Experimental results

composition, source, bond length [Å]
"RhSb (Pnma, MnP type, shortest, for Rh-Sb)", lab-measured, 2.6
K2PtCl4 (for Pt-Cl), lab-measured, 2.3
NaAlH4 (for Al-H), lab-measured, 1.6
"CsH3(SeO3)2 (P-1, phase I, Se(1)-O(2), for Se-O, 298 K)", lab-measured, 1.7
K3IO (for K-I), lab-measured, 3.7
"La0.60Sr0.40MnO3 (perovskite, for Mn-O)", lab-measured, 1.9
"MgH2 (P42/mnm, rutile, for Mg-H)", lab-measured, 1.9
"Nb3Se5Cl7 (P21/m, within Nb-Nb pairs, for Nb-Nb)", lab-measured, 2.9
"MoOF4 (P21/c, monoclinic, terminal Mo=O, for Mo-O)", lab-measured, 1.6
"Al2SiO5 (andalusite, mean, tetrahedral Si site, for Si-O)", lab-measured, 1.6
"Mo (bcc, for Mo-Mo, 298 K)", lab-measured, 2.7
"Pu (Im-3m, ε, for Pu-Pu, 773 K)", lab-measured, 3.1